The bandgap is 0 eV for BaGe₃ and 0.15 eV for BaIrO₃.